| compound | band gap [eV], experimental |
|---|---|
| Cu0.09In0.09Zn1.82S2 (solid solution of CuInS2 and ZnS) | 2.3 |
| KTa0.5Nb0.5O3 | 3.6 |
| CdSe (hexagonal) | 1.75 |
| Si0.78Ge0.22 | 1.0 |
| Pb0.99Mn0.01Se (Fm-3m, NaCl type, direct, optical absorption, 300 K) | 0.32 |
| SnS (film, indirect, as-deposited, p-type) | 1.17 |
| K2.4Ga2.4Ge1.6S8 (tetragonal, crystalline) | 3.5 |
| AgInSe2 (photoemission, 300 K) | 1.3 |
| CdO (film, indirect, approximate, X-ray emission and absorption) | 0.9 |
| CdTe (298 K) | 1.53 |
| Si (film, indirect, polycrystalline HWCVD film, 95% crystalline, 0.47 at.% H, optical absorption) | 1.1 |
| CdTe (cubic, direct) | 1.44 |
| SnTe | 0.18 |
| SbI3 (linear extrapolation to 0 K, 0 K) | 2.49 |
| Si (500 K) | 1.07 |
| Li2In2SiSe6 (monoclinic) | 2.54 |
| GaP (zinc blende, indirect) | 2.26 |
| CaF2 | 11.8 |
| Bi2Te1.6S1.4 | 0.2 |
| Zn0.9Mn0.1Se (E0 gap, from two-LO-phonon resonance, resonant Raman scattering, 80 K) | 2.79 |
| In4Se3 | 0.65 |
| GaN (P63mc, wurtzite, direct, 0 K) | 3.44 |
| Hg0.8Cd0.2Te (n-type, 77 K) | 0.09 |
| SnO2 (P42/mnm, rutile, direct forbidden) | 3.59 |
| CuI (γ) | 3.1 |
| SiC (P63mc, 6H, 300 K) | 2.93 |
| NaF | 11.9 |
| Bi2S3 | 1.2 |
| Ag2Mo3Te3O16 (C2) | 2.85 |
| ZnSiAs2 (I-42d, chalcopyrite, 298 K) | 1.7 |
| LiNbO3 | 3.78 |
| GaAs (F-43m, zincblende, approximate, one value stated for both CdTe and GaAs) | 1.43 |